Measured properties

compound	defect level above the valence band (experimental) [eV]
Ge (Sb co-doped, for Cu)	0.04
Si (singly positive charge state of interstitial Al, approximate, for Al interstitial)	0.17
Ge (diamond, acceptor, substitutional, for Ga)	0.011
Si (donor, substitutional, for Ni)	0.15
Ge (p-type, Arrhenius activation energy, for Ni-H complex)	0.15
GaP (acceptor, ground state, for Ni)	0.5
Cu2O (for Cu vacancy)	0.25
Si (donor 0/+, substitutional, for Au)	0.35
SiC (P63mc, 6H, acceptor, one of several levels listed, for Al)	0.25
Ge (acceptor, low concentration, for Al)	0.01
Si (double donor (+/++), interstitial, for Ti)	0.27
Si (electron-irradiated p-type, for aluminum-vacancy complex)	0.45